Laboratory data

[measured] ZnMn2O4 (I41/amd, hetaerolite): unit cell = a = 5.75 Å, c = 9.17 Å
[measured] PuGe3 (Pm-3m, Cu3Au type): unit cell = a = 4.22 Å